Experimental results

In the laboratory, CuB34 (R-3m) shows a unit cell of a = 11.08 Å, c = 24.11 Å.

According to lab measurements, Ba4GeSb2Se11 (orthorhombic) has a unit cell of a = 9.37 Å, b = 25.85 Å, c = 8.798 Å.

In the laboratory, Nb3As (P42/n, Ti3P type) shows a unit cell of a = 10.294 Å, c = 5.199 Å.

In the laboratory, OsSb2 (loellingite) shows a unit cell of b = 6.684 Å.

In the laboratory, TaSe3 (high-pressure form, monoclinic) shows a unit cell of a = 10.02 Å, b = 3.48 Å, c = 15.65 Å.

In the laboratory, Tl8.25Sn1.75Te6 (powder, tetragonal, 298 K) shows a unit cell of a = 8.81 Å, c = 13.001 Å.

According to lab measurements, Cu2GeTe3 (tetragonal) has a unit cell of a = 5.958 Å, c = 5.935 Å.

According to lab measurements, Fe4InSb12 (filled skutterudite, metastable) has a unit cell of a = 9.201 Å.